According to lab measurements, Fe has an elastic constant C12 of 147 GPa.
In the laboratory, CaMoO4 (tetragonal, 298 K) shows an elastic constant C12 of 61.8 GPa.
In the laboratory, GaP (cubic, 300 K) shows an elastic constant C12 of 62.53 GPa.
In the laboratory, PbS (galena, 298 K) shows an elastic constant C12 of 24.4 GPa.
According to lab measurements, Ti0.6Nb0.4 (Im-3m, β (bcc)) has an elastic constant C12 of 111.6 GPa.
In the laboratory, Mo shows an elastic constant C12 of 173 GPa.
According to lab measurements, Zn (hexagonal, 77 K) has an elastic constant C12 of 36.8 GPa.
According to lab measurements, AlSb (298 K) has an elastic constant C12 of 43.41 GPa.
In the laboratory, NaF (Fm-3m, NaCl type, 298 K) shows an elastic constant C12 of 24 GPa.
In the laboratory, LiF (Fm-3m, rocksalt) shows an elastic constant C12 of 45 GPa.
In the laboratory, Mg2GeO4 (spinel, 298 K) shows an elastic constant C12 of 118 GPa.
According to lab measurements, SiO2 (β quartz, 873 K) has an elastic constant C12 of 19 GPa.
In the laboratory, Zn shows an elastic constant C12 of 31.51 GPa.
According to lab measurements, Mg1.82Fe0.18SiO4 (olivine, 298 K) has an elastic constant C12 of 67.9 GPa.
In the laboratory, H2O (P63/mmc, ice Ih, 257 K) shows an elastic constant C12 of 7.08 GPa.
According to lab measurements, Mo has an elastic constant C12 of 172.7 GPa.